Cu (film, at 431 nm, electrolytically deposited) by measurement -> refractive index 1.13
Na12Mg7(SO4)13(H2O)15 (at 589 nm, löweite, along c) by measurement -> refractive index 1.47
BaSO4 (Pnma, at 589 nm, baryte, middle principal value, 373 K) by measurement -> refractive index 1.6364
Ni (red light) by measurement -> refractive index 1.89
NaCl (average index) by measurement -> refractive index 1.54
LiF (film, at 157 nm) by measurement -> refractive index 1.485
NaAl(CO3)(OH)2 (at 589 nm, dawsonite, least principal value) by measurement -> refractive index 1.462
Co(ClO4)2(H2O)6 (Pmn21, at 589 nm, pseudo-hexagonal, in the basal plane) by measurement -> refractive index 1.489
HgS (at 589 nm, cinnabar, least principal value) by measurement -> refractive index 2.91
Zn2AsO4(OH) (at 589 nm, middle principal value) by measurement -> refractive index 1.734
SrTiO3 (cubic) by measurement -> refractive index 2.3104
Cu(UO2)2(PO4)2(H2O)12 (I4/mmm, at 589 nm, torbernite, water content 8-12 H2O, along c) by measurement -> refractive index 1.582
Rb2Mg(SO4)2(H2O)6 (at 656 nm, middle principal value) by measurement -> refractive index 1.4667
BiFeO3 (film, at 1550 nm, polycrystalline film, graded-index model, 298 K) by measurement -> refractive index 2.91
LiTaO3 (typical value, in the basal plane, 303 K) by measurement -> refractive index 2.175
Mg1.8Fe0.2SiO4 (at 589 nm, olivine, gem peridot, about 10% Fe, typical value, least principal value) by measurement -> refractive index 1.654
Bi4Si3O12 (at 589 nm, eulytite, cubic) by measurement -> refractive index 2.05
Tl3AsSe3 (at 5300 nm, in the basal plane, 298 K) by measurement -> refractive index 3.326
Al2O3 (at 852 nm, sapphire) by measurement -> refractive index 1.759
Al2O3 (at 633 nm, sapphire, along c) by measurement -> refractive index 1.76
FeSO4(H2O)7 (at 589 nm, melanterite, pure artificial, least principal value) by measurement -> refractive index 1.4713
Ag (at 3000 nm) by measurement -> refractive index 1.65
NaAlSi2O6 (C2/c, at 589 nm, jadeite, natural mineral with minor Ca, Mg, Fe, greatest principal value) by measurement -> refractive index 1.652
SiO2 (at 760 nm, quartz, right-handed circular component, light along optic axis, right-handed quartz, in the basal plane) by measurement -> refractive index 1.5391